Experimental results

When Fe0.187Co0.813Cl2(H2O)2 (component II, 50% intensity, field 77 deg from b axis, for Fe, 4.2 K) is measured, the hyperfine field is 255 kOe.
When FeN0.116 (martensite, Fe site, 1st neighbour of N, for Fe, 80 K) is measured, the hyperfine field is 316 kOe.
Researchers measured CrI3 (nuclei in domains, for Cr, 2 K) and found that its hyperfine field is 205.11 kOe.
When NiCl2 (for Ni) is measured, the hyperfine field is 33 kOe.
When SrRuO3 (for Ru, 77 K) is measured, the hyperfine field is 315 kOe.
When Sm0.6Zr0.4Fe10Si2 (I4/mmm, ThMn12 type, average over Fe sites, nominal composition, for Fe, 298 K) is measured, the hyperfine field is 236 kOe.
When Fe (dilute 129I impurity at substitutional site, from implanted 129mTe, for I, 4.2 K) is measured, the hyperfine field is 1130 kOe.
Researchers measured Fe0.588Co0.412Cl2(H2O)2 (component I, 72% intensity, for Fe, 4.2 K) and found that its hyperfine field is 254 kOe.
Researchers measured Fe5C2 (χ (Hägg carbide), site Fe_III, for Fe, 298 K) and found that its hyperfine field is 110 kOe.
Researchers measured Nd2Fe17N2.6 (9d site average, for Fe, 85 K) and found that its hyperfine field is 379 kOe.
When Fe0.745Ni0.255 (α2 martensite, phase in Dronino meteorite, for Fe, 295 K) is measured, the hyperfine field is 337.3 kOe.
Researchers measured LiFeNi3TeO8 (spinel, transferred field, from linewidth of unsplit spectrum, for Te, 77 K) and found that its hyperfine field is 85 kOe.
When Fe0.921C0.079 (martensite, Fe next-nearest neighbour to octahedral C, for Fe, 77 K) is measured, the hyperfine field is 360 kOe.
Researchers measured Fe3O4 (magnetite, tetrahedral A site, natural near-stoichiometric magnetite in ore, for Fe) and found that its hyperfine field is 487 kOe.
When Fe3O4 (Fd-3m, magnetite, octahedral site, for Fe, 300 K) is measured, the hyperfine field is 460 kOe.
When FeOOH (powder, goethite, natural, in sedimentary rock, possibly Al/Ti substituted, for Fe, 78 K) is measured, the hyperfine field is 494 kOe.
When FePd (P4/mmm, film, L1_0, mean of distribution, 4.5 nm epitaxial film on MgO(100), almost equiatomic, for Fe) is measured, the hyperfine field is 268 kOe.
Researchers measured Fe2C (ε-carbide, hexagonal, first of three components, catalytically synthesized at 160 C, for Fe) and found that its hyperfine field is 237 kOe.
Researchers measured RbFeS2 (for Fe, 77 K) and found that its hyperfine field is 192 kOe.
Researchers measured Ni0.2Fe2.8O4 (Fd-3m, polycrystal, spinel, A (tetrahedral) site, for Fe, 298 K) and found that its hyperfine field is 490 kOe.
When Fe3O4 (magnetite, low-temperature orthorhombic form, Fe2+ on octahedral B sites, for Fe, 77 K) is measured, the hyperfine field is 480 kOe.
Researchers measured MnI2 (for I, 1.7 K) and found that its hyperfine field is 140 kOe.
When Ni (dilute Fe solute in Ni host, for Fe, 0 K) is measured, the hyperfine field is 280 kOe.
When Fe3O4 (at Sn impurity nuclei, for Sn, 300 K) is measured, the hyperfine field is 211 kOe.
Researchers measured Na2MnFeF7 (Fe site 1, for Fe, 83 K) and found that its hyperfine field is 312 kOe.
Researchers measured (NH4)2FeF5 (α, for Fe, 4.2 K) and found that its hyperfine field is 360 kOe.
Researchers measured Fe78Si9B13 (amorphous, as-quenched, average field, for Fe, 298 K) and found that its hyperfine field is 259 kOe.
When CoO (at Fe2+ probe ions, for Fe, 169 K) is measured, the hyperfine field is 200 kOe.
When Y3Fe5O12 (Fe3+, octahedral site, for Fe, 85 K) is measured, the hyperfine field is 535 kOe.
Researchers measured Na2MnFeF7 (Fe site 1, for Fe, 74 K) and found that its hyperfine field is 387 kOe.
When Cr1.996Fe0.004O3 (R-3c, corundum, for Fe, 295 K) is measured, the hyperfine field is 93 kOe.
When La0.8Sr0.2Mn0.2Fe0.8O3 (powder, Fe3+ sextet, 74% abundance, for Fe, 150 K) is measured, the hyperfine field is 545 kOe.